[experimental] SiO2 (quartz): Vickers hardness = 1000 kgf/mm²
[experimental] CaSO4(H2O)2 (gypsum, microhardness): Vickers hardness = 30 kgf/mm²
[experimental] Th (annealed): Vickers hardness = 37 kgf/mm²
[experimental] Os (P63/mmc, polycrystal, hcp, approximate, arc-melted button): Vickers hardness = 800 kgf/mm²
[experimental] Tc (P63/mmc, hcp, A3, annealed at 950 C): Vickers hardness = 151 kgf/mm²
[experimental] WC (microhardness): Vickers hardness = 2180 kgf/mm²
[experimental] TiN0.86 (film, reactively sputtered, 50 gf load, 298 K): Vickers hardness = 3260 kgf/mm²
[experimental] ZrB2: Vickers hardness = 2252 kgf/mm²
[experimental] Pd9Te4 (P21/c, telluropalladinite, 15 g load, average on one grain): Vickers hardness = 388 kgf/mm²
[experimental] Ca12Al14O33 (approximate value, 298 K): Vickers hardness = 900 kgf/mm²
[experimental] Pt0.875Rh0.125 (298 K): Vickers hardness = 80 kgf/mm²
[experimental] Cr5Si3: Vickers hardness = 1054 kgf/mm²
[experimental] Mo0.9751Ir0.0249 (300 K): Vickers hardness = 389 kgf/mm²
[experimental] Ta (annealed): Vickers hardness = 95 kgf/mm²
[experimental] Fe79Si5B16 (amorphous): Vickers hardness = 900 kgf/mm²
[experimental] Mo0.961Hf0.039 (411 K): Vickers hardness = 266 kgf/mm²
[experimental] Mo (99.97% pure): Vickers hardness = 160 kgf/mm²
[experimental] SiO2 (quartz): Vickers hardness = 1150 kgf/mm²
[experimental] Ag (native mineral): Vickers hardness = 53 kgf/mm²
[experimental] ZrO2 (monoclinic, CO2-laser melted and rapidly solidified): Vickers hardness = 840 kgf/mm²
[experimental] HfN (Fm-3m, NaCl type, microhardness): Vickers hardness = 1600 kgf/mm²
[experimental] CuS (covellite, mean of range 68-110): Vickers hardness = 82 kgf/mm²
[experimental] Pd (as-cast): Vickers hardness = 44 kgf/mm²
[experimental] Pb (surface, after 10 days): Vickers hardness = 6 kgf/mm²
[experimental] Zr(Fe0.625Cr0.375)2 (polycrystal, hexagonal ZrCr2 type, continuous layer in diffusion couple heated at 1020 C, approximate composition): Vickers hardness = 980 kgf/mm²
[experimental] W2B5 (HV 0.05 (50 gf load)): Vickers hardness = 2600 kgf/mm²
[experimental] CuMn6SiO12 (I41/acd, abswurmbachite, 25 g load): Vickers hardness = 920 kgf/mm²
[experimental] TiN (HV10): Vickers hardness = 2450 kgf/mm²
[experimental] FeS2 (marcasite, natural mineral, mean of reported values): Vickers hardness = 1121 kgf/mm²
[experimental] CaSO4(H2O)2 (gypsum): Vickers hardness = 60 kgf/mm²
[experimental] UAl3 (723 K): Vickers hardness = 340 kgf/mm²
[experimental] BN (ceramic, graphite-like, hot-pressed): Vickers hardness = 30 kgf/mm²